Values from experiment

Researchers measured ZnGeP2 (at 10600 nm, d36) and found that its second-harmonic coefficient is 75 pm/V.

Researchers measured SiO2 (at 1064 nm, quartz, d11) and found that its second-harmonic coefficient is 0.3 pm/V.

Researchers measured BeSO4(H2O)4 (at 632.8 nm, d36) and found that its second-harmonic coefficient is 0.3 pm/V.

When LiH2PO3 (at 1064 nm, d32, relative to quartz d11) is measured, the second-harmonic coefficient is 0.19 pm/V.

Researchers measured RbTiOPO4 (d24) and found that its second-harmonic coefficient is 3.6 pm/V.

When GdCa4O(BO3)3 (at 1064.2 nm, d12) is measured, the second-harmonic coefficient is 0.24 pm/V.

Researchers measured CuBr (F-43m, at 1064 nm, zincblende, d14) and found that its second-harmonic coefficient is -6.8 pm/V.

When NH4H2PO4 (d36) is measured, the second-harmonic coefficient is 0.45 pm/V.

When Ba2NaNb5O15 (mm2, d31, fundamental 1064 nm where available) is measured, the second-harmonic coefficient is -13 pm/V.

Researchers measured ZnS (at 1058 nm, α, class 6mm, d33) and found that its second-harmonic coefficient is 11 pm/V.

When LiIO3 (at 1064 nm, d14 (123)) is measured, the second-harmonic coefficient is 0.31 pm/V.

When HgS (at 10600 nm, α, cinnabar, d11) is measured, the second-harmonic coefficient is 50 pm/V.